Reported measurements

formula & method & hole mass [m_e] \\
\hline
PtSb2 (Pa-3, cubic, second perpendicular ellipsoid mass, transverse) & experiment & 0.06 \\
GaSb (F-43m, zincblende, light holes, 300 K) & experiment & 0.06 \\
ZnS (P63mc, wurtzite, A valence band, in the basal plane) & experiment & 0.48 \\
GaSb (along [111]) & experiment & 0.36 \\
GaAs & experiment & 0.47 \\
Si (approximate, warped band, light holes) & experiment & 0.16 \\
Cd3As2 (2e+18 carriers per cm³, from reduced mass and conduction band mass, heavy holes) & experiment & 0.12 \\
InAs (heavy holes) & experiment & 0.34 \\